In the laboratory, Li0.5Fe2.5O4 (spinel, octahedral B site, for Fe) shows a hyperfine field of 54.8 T. In the laboratory, KFeS2 (saturation value, for Fe) shows a hyperfine field of 23.7 T. In the laboratory, Fe2O3 (R-3c, hematite, for Fe, 298 K) shows a hyperfine field of 51.8 T. According to lab measurements, Sm (for Sm) has a hyperfine field of 330 T. According to lab measurements, PrCo12B6 (Co in domain-wall centre, for Co, 4.2 K) has a hyperfine field of 2.33 T. According to lab measurements, Zr(Fe0.8V0.2)2H3.2 (peak of hyperfine field distribution, for Fe) has a hyperfine field of 24 T. In the laboratory, Fe (for Fe, 293 K) shows a hyperfine field of 33 T. In the laboratory, Fe16N2 (α'', site I (first Fe neighbour of N), in aged Fe-N martensite, for Fe) shows a hyperfine field of 28.8 T. According to lab measurements, FeOOH (goethite (α), for Fe, 295 K) has a hyperfine field of 38.2 T. In the laboratory, Fe2O3 (powder, ε, orthorhombic, Fe4 site, for Fe, 298 K) shows a hyperfine field of 25.7 T. In the laboratory, NpAl2 (for Np, 4.2 K) shows a hyperfine field of 315 T. In the laboratory, (NH4)2FeF5 (β, minority Fe site, 20% area, for Fe, 4.2 K) shows a hyperfine field of 42.8 T. According to lab measurements, Co40Fe40Ni20 (powder, bcc, mean of field distribution, as mechanically alloyed, for Fe) has a hyperfine field of 33.09 T. In the laboratory, BaFe11MnO19 (powder, hexaferrite, 2b site, for Fe, 300 K) shows a hyperfine field of 40 T. In the laboratory, Y3Fe5O12 (garnet, octahedral B site, for Fe, 0 K) shows a hyperfine field of 55 T. According to lab measurements, CoFe2O4 (Fd-3m, spinel, B site with 1 Co nearest A neighbour, quenched sample, for Fe, 298 K) has a hyperfine field of 49.9 T.